compound & method & heat capacity [J/(mol K)] \\
\hline
MnSO4(H2O)5 (triclinic, mean over range, 285 to 295 K) & experiment & 340 \\
Zr (hcp, 298 K) & experiment & 26 \\
Cu (fcc, 273 to 373 K) & experiment & 25 \\
Cs2U4O12 (α, 298.15 K) & experiment & 384 \\
CsBr (298 K) & experiment & 53 \\
I2 (from polynomial fit to data, 298.15 K) & experiment & 56 \\
B4C (R-3m, 298.15 K) & experiment & 53 \\
U (Cmcm, polycrystal, α, 300.104 K) & experiment & 28 \\
MgAl2O4 (Fd-3m, spinel) & experiment & 120 \\
ZnTe (298 K) & experiment & 50 \\
Au2O3 (Fdd2, 298 K) & experiment & 114 \\
KCl & experiment & 50 \\
Na2CrO4 (298 K) & experiment & 142 \\
KCl (Fm-3m, cubic) & experiment & 52 \\
GaAs (300 K) & experiment & 51 \\
AgNO2 (298 K) & experiment & 80 \\
Ta (Im-3m, bcc, 273 K) & experiment & 25 \\
PtTe (296.08 K) & experiment & 50 \\
SrCl2 (286 to 371 K) & experiment & 80 \\
KI (Fm-3m, rock salt, 298 K) & experiment & 53 \\
Li4SiO4 (300 K) & experiment & 164 \\
NiSiF6(H2O)6 (298.74 K) & experiment & 427 \\
Y (298 K) & experiment & 27 \\
B3O3H3 (boroxin, 298 K) & experiment & 98 \\
NiS & experiment & 49 \\
SiC (ceramic, sintered, 293 K) & experiment & 29 \\
P (cubic, 293 K) & experiment & 23 \\
U & experiment & 26 \\
Sb2O5 (298 K) & experiment & 118 \\
AlBr3 (298 K) & experiment & 102 \\
P (white, 293 K) & experiment & 23 \\
Al2O3 (ceramic, 300 K) & experiment & 79 \\